Measured properties

SiO2 (amorphous, film, deposited from TEOS) | experimental | Poisson's ratio 0.17
AlMgB14 | experimental | Poisson's ratio 0.17
C (Fd-3m, (111) face, diamond, (111) plane, transverse-induced elongation, 298 K) | experimental | Poisson's ratio 0.043
C (Fd-3m, diamond, natural diamond) | experimental | Poisson's ratio 0.07
Co (hcp) | experimental | Poisson's ratio 0.33
CaLa2S4 (I-43d) | experimental | Poisson's ratio 0.25
Be (grade I-220-H, 298 K) | experimental | Poisson's ratio 0.043
U (approximate, depends on manufacture, 373 K) | experimental | Poisson's ratio 0.2
Si3N4 (ceramic, >99.5% dense sintered ceramic) | experimental | Poisson's ratio 0.25
Mg65Cu25Tb10 (amorphous) | experimental | Poisson's ratio 0.31
Co (hcp) | experimental | Poisson's ratio 0.31
MgO (298 K) | experimental | Poisson's ratio 0.18
Cr3C2 (orthorhombic) | experimental | Poisson's ratio 0.22
SiO2 (α-quartz) | experimental | Poisson's ratio 0.08
Ir (quasi-isotropic, 298 K) | experimental | Poisson's ratio 0.25
Te (hexagonal) | experimental | Poisson's ratio 0.33